{"formula": "CuGaO2 (film, 1.7e+18 carriers per cm³, delafossite, epitaxial film, p-type, Hall, 298 K)", "source": "lab-measured", "hole mobility [cm²/(V s)]": 0.23}
{"formula": "PbI2 (hexagonal, 300 K)", "source": "lab-measured", "hole mobility [cm²/(V s)]": 2}
{"formula": "Ge (Fd-3m, diamond, lattice mobility, high purity, 300 K)", "source": "lab-measured", "hole mobility [cm²/(V s)]": 1800}
{"formula": "SiC (P63mc, 6e+16 carriers per cm³, 6H, p-type, sublimation grown in Al ambient, Hall)", "source": "lab-measured", "hole mobility [cm²/(V s)]": 39}
{"formula": "FeSi2 (film, 2e+18 carriers per cm³, β, p-type, polycrystalline film, Hall, 298 K)", "source": "lab-measured", "hole mobility [cm²/(V s)]": 3}
{"formula": "Si (273 K)", "source": "lab-measured", "hole mobility [cm²/(V s)]": 520}
{"formula": "Si (film, 6.3e+16 carriers per cm³, p-type, Ga-doped, LPE from Sn, cooled 1 C/min)", "source": "lab-measured", "hole mobility [cm²/(V s)]": 198}
{"formula": "GaAs (film, 2.6e+19 carriers per cm³, C-doped, MOCVD, as-grown, partly H-passivated, Hall)", "source": "lab-measured", "hole mobility [cm²/(V s)]": 52}
{"formula": "InP (low doping, low electric field, 300 K)", "source": "lab-measured", "hole mobility [cm²/(V s)]": 150}
{"formula": "Ge (p-type, Ga-doped, 297 K Hall coefficient 3310 cm3/C, Hall, 77 K)", "source": "lab-measured", "hole mobility [cm²/(V s)]": 21300}
{"formula": "Si (1.4e+16 carriers per cm³, minority carriers, n-type Czochralski, dopant-compensated; carrier density is of electrons)", "source": "lab-measured", "hole mobility [cm²/(V s)]": 241}
{"formula": "PtSb2 (Pa-3, pyrite, p-type, Rh-doped, R_H = 7.87 cm3/As, Hall, 4.2 K)", "source": "lab-measured", "hole mobility [cm²/(V s)]": 2600}
{"formula": "LaCrO3 (polycrystal, p-type)", "source": "lab-measured", "hole mobility [cm²/(V s)]": 0.005}
{"formula": "IrSb3 (Im-3, 1.9e+19 carriers per cm³, skutterudite, p-type, 298 K)", "source": "lab-measured", "hole mobility [cm²/(V s)]": 1150}
{"formula": "Bi2Te3 (8e+18 carriers per cm³, p-type, doped by off-stoichiometry, in the basal plane, Hall, 77 K)", "source": "lab-measured", "hole mobility [cm²/(V s)]": 5100}
{"formula": "ZnSe (p-type, Cu-doped)", "source": "lab-measured", "hole mobility [cm²/(V s)]": 28}
{"formula": "Sb2Se3 (drift)", "source": "lab-measured", "hole mobility [cm²/(V s)]": 45}
{"formula": "Si (Fd-3m, diamond, intrinsic, 300 K)", "source": "lab-measured", "hole mobility [cm²/(V s)]": 500}
{"formula": "Cu2FeSnSe4 (p-type, Hall, 300 K)", "source": "lab-measured", "hole mobility [cm²/(V s)]": 1.5}
{"formula": "CeFe4Sb12 (5.5e+21 carriers per cm³, filled skutterudite, 298 K)", "source": "lab-measured", "hole mobility [cm²/(V s)]": 1.5}
{"formula": "Si (4.5e+15 carriers per cm³, majority carriers, p-type Czochralski, compensated with B and P)", "source": "lab-measured", "hole mobility [cm²/(V s)]": 271}
{"formula": "RhP3 (6e+19 carriers per cm³, skutterudite, 298 K)", "source": "lab-measured", "hole mobility [cm²/(V s)]": 745}
{"formula": "Si (film, 6e+16 carriers per cm³, Ga-doped p-type, LPE from Sn melt, cooled 0.5 C/min)", "source": "lab-measured", "hole mobility [cm²/(V s)]": 232}
{"formula": "C (diamond, p-type doped, highest value achieved)", "source": "lab-measured", "hole mobility [cm²/(V s)]": 374}